Laboratory data

compound & method & hyperfine field [kOe] \\
\hline
(NH4)2FeF5 (β, both Fe sites, extrapolated to 0 K, for Fe) & experiment & 440 \\
Co (Cu impurity in Co host, for Cu, 282 K) & experiment & 157.5 \\
Y2.7Ce0.3Fe5O12 (Ia-3d, powder, garnet, octahedral 16a site, for Fe, 298 K) & experiment & 492 \\
NiFe2O4 (Fd-3m, inverse spinel, octahedral B site, for Fe, 4 K) & experiment & 548 \\
MnFe2O4 (for Mn, 4.2 K) & experiment & 554.5 \\
CuFeS2 (I-42d, chalcopyrite, natural sample, for Fe, 298 K) & experiment & 354 \\
Fe0.5Co0.5Si (P213, B20, spectrum peak, zero applied field, for Co, 1.5 K) & experiment & 14 \\
Fe (near 0 K, for Fe) & experiment & 339 \\
N2H6FeF5 (powder, for Fe, 4.2 K) & experiment & 409 \\
Fe (dilute Co impurity in Fe host, field negative, for Co) & experiment & 300 \\
Fe2B (for Fe, 300 K) & experiment & 242 \\
Mn0.6Zn0.4Fe2O4 (Fd-3m, spinel, for Fe, 100 K) & experiment & 490 \\
PrFeO3 (orthoferrite, extrapolated to 0 K, for Fe) & experiment & 559 \\
FeV2O4 (for Fe, 0 K) & experiment & 110 \\
Fe2.5Mn0.5Si (B site, first of two resolved fields, for Fe, 77 K) & experiment & 295 \\
Fe2B (body-centered tetragonal, one of two magnetically inequivalent Fe sites, at 4.2 or 77 K, for Fe) & experiment & 244 \\
NiCr2O4 (dilute Fe probe; value for 0 K, for Fe, 0 K) & experiment & 439 \\
La0.6Sr0.4FeO3 (R-3c, rhombohedral, Fe(3-x)+ sextet 1, oxygen-deficient, quenched in CO/CO2 90:10, for Fe, 298 K) & experiment & 535.3 \\
Cr0.3Co0.2Zn0.5Fe2O4 (Fd-3m, spinel, octahedral B site, for Fe, 298 K) & experiment & 231.04 \\
ErFe4B (hexagonal, for Er) & experiment & 8545 \\
SnCo2O4 (Fd-3m, polycrystal, inverse spinel, octahedral Sn site, from unresolved lines, for Sn, 4.2 K) & experiment & 80 \\
Sm3Fe5O12 (octahedral site, for Fe, 303 K) & experiment & 494 \\
Ca0.5Y2.5Sn0.5Fe4.5O12 (garnet, octahedral a site, for Sn, 77 K) & experiment & 201 \\
Co (at dilute implanted 175Lu impurity in the host, for Lu, 300 K) & experiment & 392 \\
Fe5Si3 (Fe(II) site, for Fe, 85 K) & experiment & 130 \\
LiFeCo3TeO8 (orthorhombic spinel-derived, octahedral B site, for Fe, 77 K) & experiment & 410 \\
Fe5C2 (χ, site with smallest field, for Fe, 298 K) & experiment & 110 \\
Fe7S8 (monoclinic pyrrhotite, six-peak spectrum 4, for Fe, 77 K) & experiment & 229 \\
Fe16N2 (α'', Fe site, 3rd neighbour of N, for Fe, 293 K) & experiment & 399 \\
LaNi4Fe (P6/mmm, for Fe, 4.2 K) & experiment & 222 \\
Er6Mn23 (average effective field at 166Er, for Er, 4.2 K) & experiment & 6633 \\
FeV2O4 (tetragonally distorted spinel, tetrahedral A site, extrapolated to 0 K, for Fe, 0 K) & experiment & 86 \\